{"formula": "KCl", "source": "measured", "cohesive energy [eV per atom]": 3.2}